What is the energy gap of Cr5Ru3? It has none, as it is a metal. Barium chromate(VI) (BaCrO4) is known to have an energy gap of 2.63 eV.